Experiment gives CaF2 (fluorite, natural, 298 K) a thermal conductivity of 9.5 W/(m K).
Experiment gives LiB3O5 (along c) a thermal conductivity of 3.1 W/(m K).
Experiments find that Al (99%, cold-drawn wire, 673 K) has a thermal conductivity of 228 W/(m K).
Experiment gives Al2O3 (approximate, dense solid) a thermal conductivity of 33 W/(m K).
Experiment gives Ti (α, approximate value, 298 K) a thermal conductivity of 17 W/(m K).
Experiment gives ZrC (2366 K) a thermal conductivity of 46.7 W/(m K).
Experiments find that Sm (from fitted correlation, 298 K) has a thermal conductivity of 13.248 W/(m K).
Experiments find that CaLa2S4 has a thermal conductivity of 1.7 W/(m K).
Experiment gives Ge a thermal conductivity of 58 W/(m K).
Experiments find that Bi has a thermal conductivity of 7.62 W/(m K).
Experiment gives Mo (173 K) a thermal conductivity of 152.7 W/(m K).
Experiments find that Al2O3 (R-3c, sapphire, in the basal plane, 298 K) has a thermal conductivity of 30.3 W/(m K).